Measured properties

composition	Young's modulus (measured) [GPa]
Mo0.682Re0.318 (polycrystal, bcc, as wrought, 293 K)	361
K0.5Na0.5NbO3 (ceramic, 298 K)	102
Al2O3 (polycrystal, FP continuous fibre, parallel to fibre axis)	379
Al2O3 (ceramic, dense-sintered, 293 K)	341.27
Al2O3 (fibre)	379
Au (fcc)	81
Cr (whisker, along its axis)	241
Fe (fully annealed bulk, 300 K)	210.7
Pb (polycrystal, polycrystalline average)	24
Bi	31.37
CuAl2 (θ, indentation modulus, assumed Poisson ratio 0.30, diffusion couple layer)	123.5
SiO2 (film, dry thermal oxide)	67